[experimental] AgNbO3 (orthorhombic perovskite, 298 K): unit cell = a = 5.546 Å, b = 5.603 Å, c = 15.636 Å
[experimental] Zn3(PO4)2(H2O)4 (hopeite): unit cell = a = 10.607 Å, b = 18.3 Å, c = 5.028 Å
[experimental] Mn3Rh (cubic, paramagnetic state): unit cell = a = 3.81 Å
[experimental] FeBr2 (hexagonal): unit cell = a = 3.74 Å, c = 6.171 Å